Laboratory data

Q: What unit cell has been measured for LiC12?
A: c = 7.066 Å.

Q: What unit cell has been measured for Li?
A: a = 3.51 Å.

Task: give the experimental result for CeTl (Pm-3m, CsCl type, 298 K).
Answer: unit cell a = 3.893 Å

Task: give the experimental result for TbFe2Ge2 (I4/mmm, powder, ThCr2Si2 type).
Answer: unit cell a = 3.976 Å, c = 10.479 Å

Q: What unit cell has been measured for CaYMnTiO6 (distorted perovskite, pseudocell referred to perovskite subcell, a = c; sample contains some Y2O3, 298 K)?
A: a = 3.84 Å, b = 3.77 Å, c = 3.84 Å.

Task: give the experimental result for Mn3(PO4)2(OH)2(H2O)4 (bermanite).
Answer: unit cell a = 5.446 Å, b = 19.25 Å, c = 5.428 Å

Q: What unit cell has been measured for MnO2 (P42/mnm, rutile (β), 298 K)?
A: a = 4.398 Å.

Q: What unit cell has been measured for Si (Si (III), bcc, metastable at atmospheric pressure, recovered after decompression)?
A: a = 6.62 Å.

Task: give the experimental result for (NH4)2CrO4.
Answer: unit cell b = 6.258 Å

Task: give the experimental result for LiZrSe2.
Answer: unit cell a = 3.73 Å, c = 6.66 Å

Task: give the experimental result for NaMnF4(H2O)2 (298 K).
Answer: unit cell a = 8.165 Å, b = 6.771 Å, c = 4.968 Å

Q: What unit cell has been measured for Cr4(P2O7)3?
A: a = 7.26 Å, b = 9.38 Å, c = 21 Å.

Task: give the experimental result for VSe1.90 (P-3m1, CdI2 type, quenched from 750 °C).
Answer: unit cell a = 3.374 Å, c = 6.088 Å

Task: give the experimental result for Ho2Si3O3N4 (P-421m).
Answer: unit cell a = 7.59 Å, c = 4.92 Å

Q: What unit cell has been measured for Cs3H(TiO)4(SiO4)3(H2O)4 (powder, cubic, pharmacosiderite type)?
A: a = 7.821 Å.

Task: give the experimental result for NaCl.
Answer: unit cell a = 5.628 Å